Reported measurements

Q: What unit cell has been measured for NaInO2 (R-3m, α-NaFeO2 type)?
A: c = 16.39 Å.

Q: What unit cell has been measured for ErRh1.1Sn3.6 (phase II (pseudotetragonal) or III (fcc), not distinguished)?
A: a = 13.714 Å.

Q: What unit cell has been measured for CuI (P-6m2, powder, β, 598 K)?
A: a = 4.289 Å, c = 7.189 Å.

Q: What unit cell has been measured for AlOCl (AlOCl type)?
A: a = 5.5 Å, b = 8.23 Å, c = 4.92 Å.

Task: give the experimental result for Te(OH)6((NH4)2H2P2O7)2 (P21/n setting).
Answer: unit cell a = 7.651 Å, b = 21.79 Å, c = 6.689 Å

Q: What unit cell has been measured for Fe20W22O29N29 (powder, cubic, composition from microprobe, N:O taken as 1)?
A: a = 4.233 Å.

Q: What unit cell has been measured for BaCl2 (Fm-3m, cubic high-temperature, above 920 C)?
A: a = 7.6 Å.

Task: give the experimental result for Ca3SiO5 (alite T3).
Answer: unit cell a = 11.629 Å, b = 14.172 Å, c = 13.643 Å

Q: What unit cell has been measured for Ca2Mn3Si3O12(OH) (orientite)?
A: a = 9.04 Å, b = 19.14 Å, c = 6.08 Å.

Task: give the experimental result for Tm (hex).
Answer: unit cell a = 3.54 Å

Q: What unit cell has been measured for MoMn4SiC (read from a graph)?
A: a = 10.2 Å, b = 8.3 Å, c = 7.7 Å.

Task: give the experimental result for Bi3.5Pr0.5Ti3O12 (powder, orthorhombic).
Answer: unit cell a = 5.416 Å, b = 5.421 Å, c = 32.81 Å

Task: give the experimental result for Mn2Sn (P63/mmc, C7).
Answer: unit cell a = 4.404 Å, c = 5.529 Å

Q: What unit cell has been measured for W2Zr (Fd-3m, C15 (Cu2Mg type))?
A: a = 7.61 Å.

Task: give the experimental result for Si3N4 (α).
Answer: unit cell a = 7.752 Å

Task: give the experimental result for NbCr2 (Fd-3m, MgCu2 type).
Answer: unit cell a = 6.95 Å